Experimental results

## Na8Mn2(Ge2Se6)2 (monoclinic)
Measured results
band gap: 1.9 eV

## ZnS (P63mc, wurtzite, direct, 298 K)
Measured results
band gap: 3.7 eV

## P (black phosphorus, multilayer)
Measured results
band gap: 0.3 eV

## ZnIn2Te4
Measured results
band gap: 1.4 eV

## GaP0.2As0.8 (direct, electroreflectance, 300 K)
Measured results
band gap: 1.6 eV

## ZnO (approximate band edge, 4 K)
Measured results
band gap: 3.4 eV

## CuGaSe2 (I-42d, film, chalcopyrite, direct, stoichiometric and Cu-rich films on glass, optical measurements)
Measured results
band gap: 1.7 eV

## GaTe
Measured results
band gap: 1.7 eV

## Te (trigonal)
Measured results
band gap: 0.3 eV

## KTaO3
Measured results
band gap: 3.8 eV